Reported measurements

Task: give the experimental result for Nb (bulk, at one atmosphere).
Answer: superconducting temperature 9.25 K